Reported measurements

| formula | static permittivity, measured |
|---|---|
| Sr6Nb4TiO18 (ceramic, at microwave frequency) | 46.2 |
| NaCl (Fm-3m, rocksalt, at 1 kHz) | 5.9 |